Experimental results

## Zn0.91Cr0.09O (film)
Experimental results
Curie temperature: 495 K

## Eu0.98Gd0.02O (approximate value, about 2% Gd doping)
Experimental results
Curie temperature: 140 K